Values from experiment

## FeS (NiAs superstructure, below 413 K, moments along c)
Measured results
magnetic order: antiferromagnetic

## YCo5
Measured results
magnetic order: ferromagnetic

## Ce2Ni3Ge5 (Ibam, U2Co3Si5 type)
Measured results
magnetic order: antiferromagnetic

## Er (conical ferromagnetic)
Measured results
magnetic order: ferromagnetic

## Li2VSe2 (1T)
Measured results
magnetic order: antiferromagnetic

## MnNi3 (atomically ordered, slow-cooled or annealed near 400 C)
Measured results
magnetic order: ferromagnetic

## Ni2MnGa0.68Al0.32 (Fm-3m, L2_1)
Measured results
magnetic order: ferromagnetic

## Nd0.5Sr0.5MnO3 (CE-type, charge-ordered state below about 150 K)
Measured results
magnetic order: antiferromagnetic

## GdBa2Cu3O7 (Gd ions)
Measured results
magnetic order: antiferromagnetic

## MnAu2 (tetragonal, helical (spiral) structure, moments in basal plane)
Measured results
magnetic order: antiferromagnetic

## Mn (I-43m, α)
Measured results
magnetic order: antiferromagnetic

## CuCr2O4 (non-collinear triangular structure)
Measured results
magnetic order: ferrimagnetic